{"formula": "SiC (P63mc, (0001) face, 6H, silicon face, for B, 2073 K)", "source": "experimental", "solid solubility [per cm³]": 4.8e+19}
{"formula": "Si (maximum, for Bi)", "source": "experimental", "solid solubility [per cm³]": 8.2e+17}
{"formula": "Si (for B, 1223 K)", "source": "experimental", "solid solubility [per cm³]": 2e+20}
{"formula": "GaAs (melt-grown, for Pb)", "source": "experimental", "solid solubility [per cm³]": 4e+18}
{"formula": "Si (maximum, for C, 1683 K)", "source": "experimental", "solid solubility [per cm³]": 3.5e+17}
{"formula": "SiC (P63mc, (0001) face, 6H, silicon face, for Al, 2273 K)", "source": "experimental", "solid solubility [per cm³]": 7e+20}
{"formula": "Si (for Fe, 1573 K)", "source": "experimental", "solid solubility [per cm³]": 2e+16}
{"formula": "GaAs (for Zn, 1273 K)", "source": "experimental", "solid solubility [per cm³]": 4e+20}
{"formula": "InAs (for Se, 1073 K)", "source": "experimental", "solid solubility [per cm³]": 2e+20}
{"formula": "Si (total Ag, including trapped atoms, for Ag, 1297 K)", "source": "experimental", "solid solubility [per cm³]": 8.1e+14}
{"formula": "Ge (maximum, for Te)", "source": "experimental", "solid solubility [per cm³]": 6e+18}
{"formula": "Ge (maximum, for As, 1073 K)", "source": "experimental", "solid solubility [per cm³]": 8.7e+19}
{"formula": "Si (for Ti, 1373 K)", "source": "experimental", "solid solubility [per cm³]": 2.3e+13}
{"formula": "Si (for Au, 1273 K)", "source": "experimental", "solid solubility [per cm³]": 1e+16}
{"formula": "Si (Si doped with 1e20 P per cm3, for Co, 973 K)", "source": "experimental", "solid solubility [per cm³]": 1.8e+15}
{"formula": "SiC ((000-1) face, for B, 2573 K)", "source": "experimental", "solid solubility [per cm³]": 2.5e+20}
{"formula": "Si (maximum, for Be)", "source": "experimental", "solid solubility [per cm³]": 5e+17}
{"formula": "SiC (P63mc, 6H, maximum, above 2500 C, for Sc)", "source": "experimental", "solid solubility [per cm³]": 3.2e+17}
{"formula": "Ge (for Pb, 1073 K)", "source": "experimental", "solid solubility [per cm³]": 4e+17}
{"formula": "SiC (solubility limit, for In)", "source": "experimental", "solid solubility [per cm³]": 9.5e+16}
{"formula": "SiC (maximum, grown by LTLPE, for Al)", "source": "experimental", "solid solubility [per cm³]": 7e+20}